Values from experiment

compound	elastic constant C11 (lab-measured) [GPa]
Li2SO4(H2O) (monoclinic, point group 2, constant electric field)	54.9